Task: give the experimental result for Cu (approximate).
Answer: density 8940 kg/m³

Task: give the experimental result for Sb (293 K).
Answer: density 6700 kg/m³

Q: What density has been measured for SiO2 (amorphous, 800 K)?
A: 2190 kg/m³.

Task: give the experimental result for Cu0.9025Zn0.0975 (293 K).
Answer: density 8800 kg/m³

Q: What density has been measured for Ca10(PO4)6F2 (apatite)?
A: 3220 kg/m³.

Task: give the experimental result for Na2CO3 (293 K).
Answer: density 2530 kg/m³

Q: What density has been measured for Ti (1000 K)?
A: 4410 kg/m³.

Q: What density has been measured for Sb (rhombohedral)?
A: 6690 kg/m³.

Task: give the experimental result for LaH2.
Answer: density 5120 kg/m³

Q: What density has been measured for Ta (polycrystal)?
A: 16600 kg/m³.

Q: What density has been measured for Eu (Im-3m, bcc)?
A: 5200 kg/m³.

Q: What density has been measured for KCl?
A: 1950 kg/m³.

Task: give the experimental result for Cd (polycrystal, 400 K).
Answer: density 8560 kg/m³

Task: give the experimental result for Ac (Fm-3m, fcc, 293 K).
Answer: density 10100 kg/m³

Task: give the experimental result for Ho (hexagonal).
Answer: density 8800 kg/m³

Task: give the experimental result for Co (293 K).
Answer: density 8780 kg/m³

Task: give the experimental result for Sb2S3 (orange-red modification, precipitated with H2S).
Answer: density 4120 kg/m³

Q: What density has been measured for Na (at STP)?
A: 970 kg/m³.

Q: What density has been measured for C0.75H0.25 (amorphous, film, a-C:H, rf-PECVD)?
A: 1750 kg/m³.

Task: give the experimental result for MnO (293 K).
Answer: density 5440 kg/m³

Q: What density has been measured for KClO4 (298 K)?
A: 2520 kg/m³.

Q: What density has been measured for MoC (hexagonal)?
A: 9150 kg/m³.

Q: What density has been measured for Al2O3 (sapphire, 293 K)?
A: 3980 kg/m³.

Task: give the experimental result for Kr (fcc).
Answer: density 3000 kg/m³